Experiment gives Cs3C60 (Pm-3n, A15) a unit cell of a = 11.783 Å.

Experiments find that SiC (α (hexagonal)) has a unit cell of a = 3.074 Å.

Experiment gives TlBa2CaCu2O7 (Tl-1212) a unit cell of a = 3.85 Å, c = 12.7 Å.

Experiment gives HoRh2Ge2 (I4/mmm, CeAl2Ga2 type) a unit cell of a = 4.101 Å, c = 10.196 Å.

Experiments find that MgSO4(Na2SO4)3 (vanthoffite) has a unit cell of a = 9.797 Å, b = 9.217 Å, c = 8.199 Å.

Experiments find that YbFeZn9O12 (R-3m, (1,9)-type) has a unit cell of a = 3.296 Å, c = 87.79 Å.

Experiments find that Dy6Cu8Ge8 (Gd6Cu8Ge8 type) has a unit cell of a = 13.845 Å, b = 6.618 Å, c = 4.173 Å.

Experiment gives Bi2CaSr2Cu2O8 a unit cell of a = 5.409 Å, b = 5.42 Å, c = 30.93 Å.

Experiment gives CaB2O2(OH)4 (vimsite) a unit cell of a = 10.02 Å, c = 4.44 Å.

Experiment gives Ce2Fe23B3 (I-43d, 298 K) a unit cell of a = 14.16 Å.

Experiment gives CaAl2Si4O12(H2O)4 (laumontite) a unit cell of a = 14.9 Å, b = 13.12 Å, c = 7.55 Å.

Experiment gives AgZn (ζ (hP9)) a unit cell of a = 7.636 Å, c = 2.818 Å.

Experiment gives USiS (tetragonal) a unit cell of a = 3.767 Å, c = 8.285 Å.

Experiment gives (NO)2Al(NO3)5 (P32) a unit cell of a = 10.7 Å, c = 9.334 Å.

Experiment gives Cu3.12Pb0.12Bi2.88S5I2 (orthorhombic) a unit cell of a = 13.236 Å, b = 23.63 Å, c = 4.01 Å.

Experiments find that K2SnAs2S6 has a unit cell of a = 6.717 Å, c = 7.204 Å.

Experiments find that Ni1.8Ge (P63/mmc, B8) has a unit cell of a = 3.95 Å, c = 5.04 Å.

Experiments find that LaFe0.97Zn0.03O3 (powder, orthorhombic perovskite, Pbnm) has a unit cell of a = 5.553 Å, b = 5.562 Å, c = 7.855 Å.

Experiment gives MgO (face centered cubic) a unit cell of a = 4.2 Å.

Experiment gives NiSO4(H2O)6 (nickelhexahydrite, monoclinic, synthetic) a unit cell of a = 9.84 Å, b = 7.17 Å, c = 24 Å.

Experiments find that Fe3Al2Si3O12 (almandite, garnet, 296 K) has a unit cell of a = 11.532 Å.

Experiment gives Ba(Cu0.5U0.5)O3 (tetragonal) a unit cell of a = 8.18 Å, c = 8.84 Å.

Experiments find that K2PtF6 has a unit cell of a = 5.76 Å, c = 4.64 Å.

Experiments find that BaCO3 (witherite) has a unit cell of a = 6.39 Å, b = 8.83 Å, c = 5.28 Å.